For zinc tantalate (ZnTa2O6), the band gap is about 4.36 eV.

ZnCe6Si2S14 is known to have a band gap of 1.8 eV.

Zinc aluminum selenide (E_g = 3.5 eV) is a wide-gap material.

Another example is IGZO, with a band gap of 3.5 eV.